{"formula": "NH4H2AsO4 (at 589 nm, in the basal plane, 298 K)", "source": "measured", "refractive index": 1.6}
{"formula": "CoSO4(H2O) (at 589 nm, least principal value)", "source": "measured", "refractive index": 1.6}
{"formula": "BaCl2(H2O)2 (at 589 nm, monoclinic, middle principal value, 298 K)", "source": "measured", "refractive index": 1.6}
{"formula": "CaMg(UO2)(CO3)3(H2O)12 (P21/m, at 589 nm, swartzite, greatest principal value)", "source": "measured", "refractive index": 1.5}
{"formula": "AlO(OH) (at 589 nm, diaspore, greatest principal value)", "source": "measured", "refractive index": 1.7}
{"formula": "Na2S2O6(H2O)2 (at 589 nm, orthorhombic, greatest principal value)", "source": "measured", "refractive index": 1.5}
{"formula": "K2Li2Fe(CN)6(H2O)3 (at 589 nm, greatest principal value, 298 K)", "source": "measured", "refractive index": 1.6}
{"formula": "Mg2(CO3)(OH)2(H2O)3 (C2/m, at 589 nm, artinite, least principal value)", "source": "measured", "refractive index": 1.5}
{"formula": "NH4ClO4 (at 486 nm, orthorhombic, greatest principal value)", "source": "measured", "refractive index": 1.5}
{"formula": "ZnCO3 (at 589 nm, smithsonite, mean of highest and lowest indices)", "source": "measured", "refractive index": 1.7}
{"formula": "ZnSe (at 95 nm)", "source": "measured", "refractive index": 1.4}
{"formula": "K0.019Na0.463Ca0.518Al1.518Si2.482O8 (at 589 nm, plagioclase, heat-treated, after heat treatment, greatest principal value)", "source": "measured", "refractive index": 1.6}
{"formula": "BaSO4 (at 589 nm, barite)", "source": "measured", "refractive index": 1.6}
{"formula": "CaSO4 (orthorhombic, single value listed)", "source": "measured", "refractive index": 1.6}
{"formula": "TiO2 (P42/mnm, at 587.56 nm, rutile, in the basal plane)", "source": "measured", "refractive index": 2.6}
{"formula": "KFe2OH(PO4)2(H2O)2 (at 589 nm, greatest principal value)", "source": "measured", "refractive index": 1.7}